Values from experiment

formula, source, saturation magnetisation [T]
"Mg0.85Mn0.45Fe1.7O4 (ceramic, saturation induction Bs of sintered core)", measured, 0.22
"BaFe12O19 (film, M-type hexaferrite, LPE film on sapphire)", measured, 0.46
Fe0.513Co0.487 (nominal 50% Co by weight), measured, 2.45
"Fe (99.9% pure, bulk)", measured, 2.16